Values from experiment

In the laboratory, Ni0.297Zr0.603Ti0.10 (amorphous) shows a superconducting temperature of 2.67 K.
According to lab measurements, YBa2Cu3O6.96 (polycrystal) has a superconducting temperature of 92 K.
In the laboratory, SrTiO3 (1e+20 carriers per cm³, doped, carrier density approximate) shows a superconducting temperature of 0.47 K.
According to lab measurements, AuTa4.3 (Pm-3n, A15 (Cr3Si type)) has a superconducting temperature of 0.55 K.
In the laboratory, V3Pb shows a superconducting temperature of 3.7 K.
In the laboratory, YBa2Cu3O7 (oxygen-deficient, O7-delta, delta unspecified; approximate) shows a superconducting temperature of 92 K.
In the laboratory, NbO shows a superconducting temperature of 1 K.
According to lab measurements, K2RbC60 (fcc) has a superconducting temperature of 23 K.